Measured properties

[measured] Si3N4 (ceramic, β, hot-pressed with Y2O3 additive, polished): Young's modulus = 355.53 GPa